Values from experiment

Al3(UO2)4(PO4)4(OH)5(H2O)5 (at 589 nm, triangulite, middle principal value) | measured | refractive index 1.665
BeAl2O4 (at 589 nm, chrysoberyl, natural gem, least principal value) | measured | refractive index 1.746
RuN5H16O3Cl3 (at 589 nm, middle principal value) | measured | refractive index 1.6548
Ca3Al2SO4(OH)2F8(H2O)2 (C2/c, at 589 nm, creedite, least principal value) | measured | refractive index 1.463
Cu (at 500 nm) | measured | refractive index 1.21
TiO2 (powder, rutile) | measured | refractive index 2.76
Eu2O3 (at 589 nm, B-type) | measured | refractive index 2.07
Pt (film, at 1500 nm, indicative, varies with preparation) | measured | refractive index 5.143
Al0.48In0.52As (F-43m, at 1240 nm, zincblende) | measured | refractive index 3.2
Nd2GeO5 (at 589 nm, greatest principal value) | measured | refractive index 1.948
Cd(ClO4)2 (at 589 nm, only one index listed) | measured | refractive index 1.51
ZnTe | measured | refractive index 2.99